Measured properties

## MgSiO3 (I, 298.15 K)
Measured results
heat capacity: 82 J/(mol K)

## Mg (solid)
Measured results
heat capacity: 25 J/(mol K)